Laboratory data

| formula | refractive index, experimental |
|---|---|
| BeAl2O4 (at 589 nm, orthorhombic, greatest principal value) | 1.8 |
| TiO2 (at 589 nm, rutile, in the basal plane) | 2.6 |
| CuCl (at 589 nm) | 2 |
| K2MoOS3(KCl) (at 660 nm, along c, 298 K) | 1.9 |
| SiO2 (amorphous, at 486.1 nm, vitreous silica, Corning 7940 fused silica) | 1.5 |
| Mg3(PO4)2(H2O)8 (at 589 nm, middle principal value) | 1.5 |
| MgO (at 589 nm, periclase, cubic mineral) | 1.7 |
| NaAlSi2O6 (C2/c, at 589 nm, jadeite, natural, about 91% jadeite, middle principal value) | 1.7 |
| PbWO4 (I41/a, scheelite) | 2.3 |
| BaAl2O4(H2O)2 (at 589 nm, greatest principal value) | 1.6 |
| Si3N4 (amorphous, film) | 2 |
| KI (at 366.3 nm, 296 K) | 1.7 |